Researchers measured B (HK 0.1, approximate) and found that its Knoop hardness is 2600 kgf/mm².

When ZnS (F-43m, polycrystal, zincblende, CVD multispectral grade, 100 g load) is measured, the Knoop hardness is 160 kgf/mm².

When B4C (load 0.1 kgf) is measured, the Knoop hardness is 2940 kgf/mm².

When MgAl2O4 (ceramic, spinel, dense, 0.1 kgf load) is measured, the Knoop hardness is 1700 kgf/mm².

When Cu (Fm-3m, (001) face, fcc, along [100]) is measured, the Knoop hardness is 47 kgf/mm².

When Al2O3 (ceramic, 2 kg load, density 3.90 g/cm3) is measured, the Knoop hardness is 1292 kgf/mm².

Researchers measured TiO2 (tetragonal) and found that its Knoop hardness is 1075 kgf/mm².

Researchers measured SiO2 (amorphous, Infrasil fused quartz, approximate value) and found that its Knoop hardness is 470 kgf/mm².